CoS (β hP4) by measurement -> unit cell a = 3.38 Å
K3H2P3O10(H2O) by measurement -> unit cell a = 7.588 Å, b = 11.163 Å, c = 26.697 Å
Rb6P6O18(RbNO3)(H2O) by measurement -> unit cell a = 9.983 Å, b = 10.012 Å, c = 6.759 Å
Fe2P (Fe2P type) by measurement -> unit cell c = 3.45 Å
K6HgSe4 (hexagonal) by measurement -> unit cell a = 10.36 Å, c = 7.883 Å
MgF2 (P42/mnm, sellaite, rutile type, 291 K) by measurement -> unit cell a = 4.621 Å, c = 3.05 Å
SmFe10SiC0.5 (I41/amd, BaCd11 type) by measurement -> unit cell a = 10.07 Å, c = 6.524 Å
Ag8SnSe6 (orthorhombic) by measurement -> unit cell b = 7.822 Å
Mn3Ga (Fm-3m, film, D0_3, cubic, out-of-plane parameter, film on V (001)) by measurement -> unit cell a = 5.91 Å
HgLu (Pm-3m, CsCl type, 298 K) by measurement -> unit cell a = 3.607 Å
Fe2B (I-42m, tetragonal) by measurement -> unit cell a = 5.099 Å, c = 4.24 Å
Ni12P5 (I4/m, powder, LT, Ni12P5 type, 298 K) by measurement -> unit cell c = 5.071 Å
NH4I (rock-salt) by measurement -> unit cell a = 7.259 Å
BaAl2Si2O8 (celsian, monoclinic) by measurement -> unit cell a = 8.64 Å, b = 13.05 Å, c = 14.4 Å
PtS (tetragonal) by measurement -> unit cell a = 3.47 Å, c = 6.109 Å
Rh4Si5 (monoclinic) by measurement -> unit cell a = 12.335 Å, b = 3.508 Å, c = 5.924 Å